Reported measurements

Task: give the experimental result for Fe0.853Si0.147 (α (bcc), isothermal).
Answer: bulk modulus 174 GPa